Experimental results

Task: give the experimental result for NdMnO3 (Pnma, orthorhombic perovskite, A-type).
Answer: magnetic order antiferromagnetic

Task: give the experimental result for Ni72Fe18Rh10.
Answer: magnetic order ferromagnetic

Task: give the experimental result for ErFeO3 (canted, 130 K).
Answer: magnetic order antiferromagnetic

Task: give the experimental result for Sm2CuO4.
Answer: magnetic order antiferromagnetic

Task: give the experimental result for Dy0.2Er0.8CrO3 (below 7.8 K; weakly ferromagnetic above).
Answer: magnetic order antiferromagnetic

Task: give the experimental result for CoCl2 (hexagonal layered).
Answer: magnetic order antiferromagnetic

Q: What magnetic order has been measured for CaFe2O4 (Pnma, orthorhombic)?
A: antiferromagnetic.

Q: What magnetic order has been measured for RbFeCl3 (ferromagnetic chains along c, coupled antiferromagnetically; zero applied field)?
A: antiferromagnetic.

Task: give the experimental result for SrCoO3 (film, perovskite, epitaxial on (001) SrTiO3, electrochemically oxidised, delta ~0.5 in SrCoO2.5+delta).
Answer: magnetic order ferromagnetic

Task: give the experimental result for Ba2Ni2Fe12O22 (Y-type hexaferrite).
Answer: magnetic order ferrimagnetic

Q: What magnetic order has been measured for CsFe2Se3 (stripe-type, ferromagnetic rungs)?
A: antiferromagnetic.

Task: give the experimental result for LaSr2Mn2O7 (ferromagnetic layers stacked antiferromagnetically along c).
Answer: magnetic order antiferromagnetic

Task: give the experimental result for Cr5S6 (P-31c, helical; ferrimagnetic at higher temperature).
Answer: magnetic order antiferromagnetic

Q: What magnetic order has been measured for Mn3Ga (hexagonal, non-collinear triangular)?
A: antiferromagnetic.

Q: What magnetic order has been measured for KCrF3?
A: antiferromagnetic.

Q: What magnetic order has been measured for MnCl2(H2O)2 (C2/m, monoclinic)?
A: antiferromagnetic.

Task: give the experimental result for PrFe2Ge2 (I4/mmm, polycrystal, ThCr2Si2 type, at low fields).
Answer: magnetic order antiferromagnetic

Q: What magnetic order has been measured for Fe2.4Mn0.6P?
A: ferromagnetic.

Task: give the experimental result for FeCO3.
Answer: magnetic order antiferromagnetic

Q: What magnetic order has been measured for Fe1.5Ti0.5O3 (titanohematite, cation-ordered)?
A: ferrimagnetic.

Task: give the experimental result for Fe75P15C10 (amorphous, splat-cooled).
Answer: magnetic order ferromagnetic

Task: give the experimental result for NdFeO3 (perovskite).
Answer: magnetic order antiferromagnetic

Q: What magnetic order has been measured for Gd2S3 (insulating composition of the Gd3-xS4 solid solution)?
A: antiferromagnetic.

Task: give the experimental result for Na5V3F14.
Answer: magnetic order ferrimagnetic